Fe (α (ferrite), for C) | experimental | activation energy of diffusion 18.1 kcal/mol
KAl11O17 (β-alumina, M+ self-diffusion, ideal formula, actual has excess M+, for K, in the basal plane, 473 to 673 K) | experimental | activation energy of diffusion 5.36 kcal/mol
Li (polycrystal, for Hg, 331 to 446 K) | experimental | activation energy of diffusion 14.18 kcal/mol
Fe (Fm-3m, fcc, for P) | experimental | activation energy of diffusion 43.3 kcal/mol